Reported measurements

Researchers measured Al (approximate, 99% Al) and found that its melting point is 660 °C.
Researchers measured K2ClOH (incongruent) and found that its melting point is 592 °C.
When Cs3Bi2Cl9 (incongruent) is measured, the melting point is 580 °C.
Researchers measured HfB2 and found that its melting point is 3370 °C.
When RbBr is measured, the melting point is 685 °C.
Researchers measured N2 (solid, isotope 14N) and found that its melting point is -210 °C.
When Rh is measured, the melting point is 1960 °C.
When K2PbCl4 (pseudocotunnite) is measured, the melting point is 490 °C.
Researchers measured CaHCl (PbClF type) and found that its melting point is 700 °C.
When NaCl (halite) is measured, the melting point is 804 °C.
When Ca3Si2O4N2 (cubic, approximate) is measured, the melting point is 1580 °C.
When Na2FeCl4 is measured, the melting point is 400 °C.